{"formula": "BaSnS3 (monoclinic, experimental)", "source": "experimental", "density [g/cm³]": 4.14}
{"formula": "BaSnO3 (Pm-3m, cubic perovskite, X-ray density)", "source": "experimental", "density [g/cm³]": 7.23}
{"formula": "NaI (undoped)", "source": "experimental", "density [g/cm³]": 3.67}
{"formula": "MnO (Fm-3m, halite)", "source": "experimental", "density [g/cm³]": 5.37}